Experimental results

- Cd85.1Yb14.9 (icosahedral quasicrystal): Debye temperature (measured) 140 K
- CdIn2S4 (effective value at the stated temperature, calorimetric, 150 K): Debye temperature (measured) 422 K
- Ni (from room-temperature mean sound velocity, elastic): Debye temperature (measured) 471 K
- W (bcc): Debye temperature (measured) 310 K
- Bi2Te3: Debye temperature (measured) 150 K
- Nb0.203Mo0.282Ru0.336Rh0.076Pd0.103 (P63/mmc, hcp, calorimetric): Debye temperature (measured) 324 K
- AgCl (chosen to fit specific heat at 100-300 K, calorimetric, 100 to 300 K): Debye temperature (measured) 183 K
- GaSb (referred to 0 K): Debye temperature (measured) 266 K
- Kr (solid, from data near half the Debye temperature, calorimetric): Debye temperature (measured) 60 K
- B2O3 (amorphous, elastic): Debye temperature (measured) 276 K
- CuGaTe2 (I-42d, chalcopyrite): Debye temperature (measured) 182 K
- KCl (elastic, 298 K): Debye temperature (measured) 228 K
- Ir (Fm-3m, fcc, 0 K): Debye temperature (measured) 425 K
- Ti (from specific heat at very low temperatures, calorimetric): Debye temperature (measured) 430 K
- LiF (below 20 K, average of several reported values): Debye temperature (measured) 729 K
- La (α, elastic): Debye temperature (measured) 149 K
- NaF: Debye temperature (measured) 491 K
- Ti (calorimetric): Debye temperature (measured) 422 K
- Bi (Debye fit near T/theta = 0.3, calorimetric): Debye temperature (measured) 120 K
- Mg (mostly from very low temperature heat capacity, calorimetric): Debye temperature (measured) 400 K
- Ca (low temperature limit): Debye temperature (measured) 230 K
- AlN (P63mc): Debye temperature (measured) 950 K
- As (measured at about half the Debye temperature): Debye temperature (measured) 282 K
- Sn (α, from the -2 moment of the phonon spectrum (Debye-Waller type)): Debye temperature (measured) 169 K